By experiment, one obtains for Cu (800 K) a resistivity of 5.26 μΩ cm.
Measurements on Au (intrinsic part, residual resistivity subtracted, 120 K) yield a resistivity of 0.796 μΩ cm.
By experiment, one obtains for Ru (polycrystal, cph, ideal resistivity, residual subtracted, 295 K) a resistivity of 7.37 μΩ cm.
Measurements on Pd0.827Cr0.173 (electrical conductivity, 873 K) yield a resistivity of 99.7 μΩ cm.
Measurements on Ti3AlCN (300 K) yield a resistivity of 40 μΩ cm.
By experiment, one obtains for Cu (293 K) a resistivity of 1.8 μΩ cm.
By experiment, one obtains for Ni (1400 K) a resistivity of 56 μΩ cm.
By experiment, one obtains for Bi (α, 293 K) a resistivity of 120 μΩ cm.
By experiment, one obtains for Cu (pure sample, 273 K) a resistivity of 1.5 μΩ cm.
Measurements on Ru (hexagonal, 273 K) yield a resistivity of 7.3 μΩ cm.
By experiment, one obtains for Mn (I-43m, α, 295 K) a resistivity of 144 μΩ cm.
Measurements on Fe0.51Co0.49 (50 wt% Co) yield a resistivity of 7 μΩ cm.